Ti (at melting point) by measurement -> mean surface energy 1.7 J/m²